[measured] OsAl (Pm-3m, CsCl type): unit cell = a = 3.005 Å
[measured] Ba2PbO4 (I4/mmm, K2MgF4 type): unit cell = a = 4.305 Å, c = 13.273 Å
[measured] ZrP (Fm-3m, α, NaCl type): unit cell = a = 5.263 Å
[measured] LiCoPO4 (powder, hydrothermal from CoCl2, carbon-containing powder, annealed 700 C): unit cell = b = 5.929 Å
[measured] Re5Si3 (I4/mcm, W5Si3 type): unit cell = a = 9.53 Å, c = 4.81 Å
[measured] (BN)0.05(C2)0.95 (film, hexagonal, epilayer on h-BN/sapphire, strained): unit cell = c = 6.73 Å
[measured] Mo0.1Nb0.9Si2 (powder, hexagonal): unit cell = a = 4.78 Å, c = 6.587 Å
[measured] CdTe: unit cell = a = 6.482 Å
[measured] Gd3Sc2Al3O12 (Ia-3d, garnet): unit cell = a = 12.389 Å
[measured] LiInSn (cubic): unit cell = a = 6.676 Å
[measured] Ba6Y2Al4O15 (monoclinic): unit cell = c = 7.84 Å
[measured] FeCr2O4 (Fd-3m, cubic spinel, 298 K): unit cell = a = 8.377 Å
[measured] CoAs3 (Im-3, skutterudite): unit cell = a = 8.189 Å
[measured] PbCl2 (C23): unit cell = a = 7.622 Å, b = 9.045 Å, c = 4.535 Å
[measured] Sm0.26Ta0.78W0.22O3 (tetragonal perovskite): unit cell = a = 3.867 Å, c = 7.734 Å
[measured] NiMn (P4/mmm, L1_0): unit cell = a = 3.74 Å, c = 3.52 Å
[measured] CsCuCl3 (P6122): unit cell = a = 7.216 Å, c = 18.178 Å
[measured] (SnSe)1.15(V1.22Se2)3 (film, VSe2 sublattice of misfit layer compound): unit cell = a = 3.433 Å
[measured] TlTbSe2 (monoclinic): unit cell = a = 7.36 Å, b = 16.35 Å, c = 4.23 Å
[measured] W (cubic, Z=2): unit cell = a = 3.165 Å
[measured] GdCa4O(BO3)3: unit cell = b = 16.018 Å
[measured] HgRhF6 (R-3, LiSbF6 type): unit cell = a = 5.133 Å
[measured] Gd0.07Ta0.21W0.79O3 (orthorhombic perovskite): unit cell = a = 5.326 Å, b = 5.381 Å, c = 3.786 Å
[measured] MnO2 (P42/mnm, pyrolusite, synthetic, from nitrate): unit cell = a = 4.395 Å, c = 2.86 Å